| compound | refractive index, experimental |
|---|---|
| SrAl3(AsO4)(SO4)(OH)6 (R-3m, at 589 nm, kemmlitzite, along c) | 1.707 |
| CaAl2(CO3)2(OH)4(H2O)3 (at 589 nm, alumohydrocalcite, greatest principal value) | 1.584 |
| Na (at 472 nm) | 0.057 |
| NaCl (Fm-3m, at 589 nm, rock salt) | 1.544 |
| NaFe3Al6B3Si6O30F (at 589 nm, buergerite (tourmaline), in the basal plane) | 1.735 |
| (NH4)2Ni(SO4)2(H2O)6 (yellow light, greatest principal value) | 1.508 |
| Mg7Si8O22(OH)2 (at 589 nm, magnesio-anthophyllite, orthorhombic) | 1.602 |
| BaSO4 (at 589 nm) | 1.64 |